When ZrO2 (film, spray-pyrolysed sol-gel film) is measured, the static permittivity is 14.

When Sm0.5Li0.15Na0.35TiO3 (perovskite, at 10 GHz) is measured, the static permittivity is 95.

Researchers measured PbO and found that its static permittivity is 22.

When Ca0.2Li0.34Nd0.38La0.04TiO3 (ceramic, microwave frequency) is measured, the static permittivity is 133.

When Ca(Yb0.5Nb0.5)O3 (ceramic, perovskite, microwave frequency) is measured, the static permittivity is 30.

When KTiOAsO4 (orthorhombic, eps11, constant stress, along X) is measured, the static permittivity is 12.

Researchers measured PbMg0.2167Nb0.4333Ti0.35O3 (along [001]) and found that its static permittivity is 3100.

When Pb3MgNb2O9 (perovskite, 298 K) is measured, the static permittivity is 8500.

When SiO2 (α-quartz) is measured, the static permittivity is 4.4.

When Zr0.8Sn0.2TiO4 (ceramic, at 7 GHz) is measured, the static permittivity is 38.

When Ba3MgNb1.875Sb0.125O9 (ceramic, at 4.7 GHz) is measured, the static permittivity is 28.

Researchers measured La6Mg4Nb2W2O24 (ceramic, at 5.4 GHz) and found that its static permittivity is 25.